What is the band gap of Al2Lu? It has none, as it is a metal.

Eg(LaLuO3) = 5.6 eV.